{"formula": "SiC (P63mc, 6H, acceptor, deep Cr3 level, for Cr)", "source": "experimental", "defect level below the conduction band [eV]": 0.54}
{"formula": "CdS (donor, on Cd site, for Ga)", "source": "experimental", "defect level below the conduction band [eV]": 0.03}
{"formula": "Si (donor, substitutional, for Ir)", "source": "experimental", "defect level below the conduction band [eV]": 0.62}
{"formula": "Si (dominant recombination level in n-type, for Au)", "source": "experimental", "defect level below the conduction band [eV]": 0.54}
{"formula": "Si (n-type, thermal activation energy for electron emission, T^2-corrected, for Se-As pair)", "source": "experimental", "defect level below the conduction band [eV]": 0.15}
{"formula": "C (Fd-3m, diamond, donor, ionisation energy, very lightly doped, from donor-acceptor pair luminescence, for P)", "source": "experimental", "defect level below the conduction band [eV]": 0.65}
{"formula": "Ge (donor, common value for P, As and Sb, for P)", "source": "experimental", "defect level below the conduction band [eV]": 0.012}
{"formula": "Ge (deep level, for Fe)", "source": "experimental", "defect level below the conduction band [eV]": 0.27}
{"formula": "C (diamond, deep donor, substitutional N, type Ib, for N)", "source": "experimental", "defect level below the conduction band [eV]": 1.7}
{"formula": "Si (for CoHx complex)", "source": "experimental", "defect level below the conduction band [eV]": 0.39}
{"formula": "Si (acceptor, <100> orthorhombic configuration, for Fe-B pair)", "source": "experimental", "defect level below the conduction band [eV]": 0.43}
{"formula": "Cd0.97Mn0.03Te (DX-like centre, acceptor-like two-electron ground state, thermal emission activation energy, for Ga)", "source": "experimental", "defect level below the conduction band [eV]": 0.43}
{"formula": "C (Fd-3m, diamond, donor, for N)", "source": "experimental", "defect level below the conduction band [eV]": 1.7}
{"formula": "Si (donor, interstitial Cr, for Cr)", "source": "experimental", "defect level below the conduction band [eV]": 0.23}
{"formula": "ZnO (acceptor, approximate, for Cu)", "source": "experimental", "defect level below the conduction band [eV]": 0.17}
{"formula": "GaAs (for As antisite-As vacancy pair)", "source": "experimental", "defect level below the conduction band [eV]": 0.76}